Measurements on Mg (approximate, surface-state dependent) yield a work function of 3.7 eV.

Measurements on LaB6 (approximate value) yield a work function of 2.7 eV.

By experiment, one obtains for LaB6 (effective thermionic work function, activated at 1923 K, 1873 K) a work function of 2.86 eV.

By experiment, one obtains for GaN ((0001) face, p-type, clean surface) a work function of 3.6 eV.